Values from experiment

| composition | static permittivity, experimental |
|---|---|
| CsI (300 K) | 6.6 |
| SbBr3 (P212121, at 375 MHz) | 5.1 |
| Al6Si2O13 (ceramic, mullite, at MHz frequency) | 6.4 |
| PbZr0.45Ti0.55O3 (film, at 1 kHz, oriented film, along [111]) | 1100 |
| Sr3ZnTa2O9 (ceramic, perovskite, microwave, 7 GHz) | 28 |
| Sb2Te3 (along c, 80 K) | 36.5 |
| SrTiO3 (Pm-3m, cubic perovskite, 298 K) | 330 |
| PbMg0.2233Nb0.4467Ti0.33O3 (film, constant strain, single-crystal film on MgO, along c) | 500 |
| Ca(Li0.267Nb0.533Sn0.2)O3 (Pnma, ceramic, orthorhombic perovskite, CaTiO3 type, at 11-13 GHz, oxygen-deficient (O3-delta), sintered 1150 C 5 h, bulk density 4.31 g/cm3) | 23.9 |
| AlN (ceramic, at 1 MHz, sintered with CaO addition, typical value) | 9 |
| Mg5Ta4O15 (Cmcm, ceramic, pseudo-brookite, microwave frequency) | 11 |
| Si (rounded value) | 12 |
| Al2O3 (ceramic, at 1 MHz, 99.8% pure, zero porosity) | 9.7 |
| SiO2 (amorphous, fused silica, microwave, about 28-30 GHz) | 3.8 |
| Ba3NiTa2O9 (ceramic, perovskite, microwave, about 7 GHz) | 23 |
| SrBi2Ta2O9 (film, 200 nm film, Pt/SBT/Pt capacitor) | 210 |